{"formula": "La1.8Sr0.2CuO4 (I4/mmm, K2NiF4 type, oxygen content 4-y, not determined)", "source": "experimental", "superconducting temperature [K]": 39}
{"formula": "HgBa2Ca2Cu3O8 (oxygen excess delta)", "source": "experimental", "superconducting temperature [K]": 138}